Experimental results

| composition | diffusion prefactor D0 [cm²/s], measured |
|---|---|
| KMg3AlSi3O10(OH)2 (phlogopite, natural phlogopite with 4% annite, hydrothermal conditions, for Ar, 873 to 1173 K) | 0.75 |
| Al0.9877Cu0.0123 (polycrystal, for Zn, 714 to 872 K) | 0.28 |
| Ag0.9053Al0.0947 (polycrystal, for Ag, 973 to 1123 K) | 0.83 |
| SiC (from vapor phase, for Li) | 0.0012 |
| Ar (solid, for Ar) | 350 |
| Au (fcc, for Au) | 0.04 |
| GaSb (for Cu, 743 to 923 K) | 0.0047 |
| Pb (chemical diffusion, 0-0.12 at% Ag, for Ag, 493 to 558 K) | 0.074 |
| Li (for Li, 343 to 443 K) | 0.39 |
| GaAs (neutral-vacancy component, for S) | 0.019 |
| Mo0.0294Ni0.9706 (polycrystal, for C, 873 to 1173 K) | 1 |
| Zr0.961Sn0.039 (β, 5.0 wt% Sn, N solid solution range, for N, 1373 to 1763 K) | 0.011 |
| InAs (for Ge) | 4e-06 |
| Ca0.67Na0.33Al1.67Si2.33O8 (plagioclase, in air, for Ba, along perpendicular to [001]) | 0.0023 |
| Al0.2083Ni0.7416Ti0.0501 (for Ni, 1173 to 1573 K) | 0.039 |
| NaCl (for Ag, 849 to 999 K) | 380 |
| Ag (Fm-3m, fcc, for Ag, 913 to 1228 K) | 0.67 |
| ZrSiO4 (I41/amd, zircon, natural crystals, average, post-high-temperature steps, for He) | 0.46 |
| U (for Cu, 1060 to 1312 K) | 0.00196 |
| V (Im-3m, bcc, for N) | 0.042 |
| Co0.891Ni0.109 (for Ni, 1137 to 1321 K) | 0.46 |
| KAlSi3O8 (orthoclase, for Rb) | 38 |
| KBr (infinite dilution, for Tl, 623 to 783 K) | 50 |
| Ni (for Si, 1400 to 1600 K) | 1.5 |